[experimental] Li (resistivity): Debye temperature = 330 K
[experimental] LiF (Fm-3m, rocksalt, low-temperature limit, calorimetric): Debye temperature = 735 K
[experimental] Se (P3121, trigonal, low-temperature limit, calorimetric): Debye temperature = 160 K
[experimental] Rb0.30MoO3 (calorimetric): Debye temperature = 310 K
[experimental] C (Fd-3m, diamond): Debye temperature = 2067 K
[experimental] Am (limit T to 0 K, calorimetric): Debye temperature = 121 K
[experimental] FeS2 (mean value fitted over the temperature range, calorimetric, 22 to 57 K): Debye temperature = 645 K
[experimental] Al63Cu25Fe12 (icosahedral quasicrystal, Mackay-type, calorimetric): Debye temperature = 509 K